Task: give the experimental result for Ge (diamond).
Answer: zone-centre LO phonon 9 THz

Q: What zone-centre LO phonon has been measured for GaAs (295 K)?
A: 8.7 THz.

Task: give the experimental result for SiC.
Answer: zone-centre LO phonon 29 THz